Reported measurements

- Ga2O3 (C2/m, film, 5.6e+14 carriers per cm³, β, undoped, p-type, approximate; hole density is at 850 K): hole mobility (measured) 9.6 cm²/(V s)
- SnS (orthorhombic, 300 K): hole mobility (measured) 90 cm²/(V s)
- CrSi2 (P6222, 7.7e+20 carriers per cm³, C40, bulk sample, approximate, Hall, 300 K): hole mobility (measured) 12 cm²/(V s)
- ZnGeAs2 (I-42d, chalcopyrite): hole mobility (measured) 23 cm²/(V s)
- SiC (4H): hole mobility (measured) 140 cm²/(V s)
- Ge (Fd-3m, diamond, drift): hole mobility (measured) 1800 cm²/(V s)
- InSb (F-43m, zincblende, light holes, 300 K): hole mobility (measured) 12000 cm²/(V s)
- InP (low doping, low electric field, 300 K): hole mobility (measured) 150 cm²/(V s)
- InP (2.8e+17 carriers per cm³, Zn-doped, p-type, unirradiated, 298 K): hole mobility (measured) 130 cm²/(V s)
- AgBr (approximate; drift and Hall, 298 K): hole mobility (measured) 1 cm²/(V s)
- PbTe (cubic): hole mobility (measured) 840 cm²/(V s)
- GaN (film, 1.8e+17 carriers per cm³, p-type, Mg-doped, grown by PAMBE): hole mobility (measured) 24 cm²/(V s)